{"formula": "Ba8Ni3.3Si42.7 (Pm-3n, clathrate type-I, resistivity)", "source": "measured", "Debye temperature [K]": 560}
{"formula": "Y3Ga5O12 (Ia-3d, garnet, from measured elastic constants, elastic)", "source": "measured", "Debye temperature [K]": 584}
{"formula": "Ge (Fd-3m, diamond, calorimetric)", "source": "measured", "Debye temperature [K]": 400}
{"formula": "N (solid, measured at about half the Debye temperature)", "source": "measured", "Debye temperature [K]": 68}